{"formula": "Tl0.8Fe1.6Se2 (245-type, Fe-vacancy-ordered ThCr2Si2 type)", "source": "experimental", "magnetic order": "antiferromagnetic"}
{"formula": "CeIr2Sn2", "source": "experimental", "magnetic order": "antiferromagnetic"}
{"formula": "CrS1.17 (trigonal, below 153 K; ferrimagnetic above)", "source": "experimental", "magnetic order": "antiferromagnetic"}
{"formula": "Mn3GaN (antiperovskite, noncollinear Gamma5g spin structure)", "source": "experimental", "magnetic order": "antiferromagnetic"}
{"formula": "GdCo2B2 (zero field)", "source": "experimental", "magnetic order": "antiferromagnetic"}
{"formula": "Fe0.5Mn0.5 (polycrystal, annealed)", "source": "experimental", "magnetic order": "antiferromagnetic"}
{"formula": "Ba3Co2Fe24O41 (Z-type)", "source": "experimental", "magnetic order": "ferrimagnetic"}
{"formula": "UPd2Al3 (ferromagnetic easy planes stacked antiferromagnetically along c)", "source": "experimental", "magnetic order": "antiferromagnetic"}
{"formula": "SrFeO3 (perovskite)", "source": "experimental", "magnetic order": "antiferromagnetic"}
{"formula": "UAs (type IA, 4.2 K)", "source": "experimental", "magnetic order": "antiferromagnetic"}
{"formula": "K2ReBr6 (Fm-3m)", "source": "experimental", "magnetic order": "antiferromagnetic"}
{"formula": "PrNiO3 (film)", "source": "experimental", "magnetic order": "antiferromagnetic"}
{"formula": "Ru2MnSi", "source": "experimental", "magnetic order": "antiferromagnetic"}
{"formula": "UCoGe (weak itinerant ferromagnet)", "source": "experimental", "magnetic order": "ferromagnetic"}
{"formula": "TbB4 (P4/mbm, UB4 type)", "source": "experimental", "magnetic order": "antiferromagnetic"}
{"formula": "Fe2O3 (α, below Morin transition, spins along [111])", "source": "experimental", "magnetic order": "antiferromagnetic"}
{"formula": "ZrMnP", "source": "experimental", "magnetic order": "ferromagnetic"}
{"formula": "LuFe6Ge6 (P6/mmm, HfFe6Ge6 type)", "source": "experimental", "magnetic order": "antiferromagnetic"}
{"formula": "La0.1Bi0.9MnO3", "source": "experimental", "magnetic order": "ferromagnetic"}
{"formula": "SrRuO3 (orthorhombic perovskite)", "source": "experimental", "magnetic order": "ferromagnetic"}
{"formula": "Ni2MnGa (cubic Heusler)", "source": "experimental", "magnetic order": "ferromagnetic"}
{"formula": "Fe2TiO4 (ulvospinel, spinel)", "source": "experimental", "magnetic order": "antiferromagnetic"}
{"formula": "Pd2MnAl (Pm-3m, cubic)", "source": "experimental", "magnetic order": "antiferromagnetic"}
{"formula": "DyPt2Al3 (polycrystal, YPt2Al3 type)", "source": "experimental", "magnetic order": "ferromagnetic"}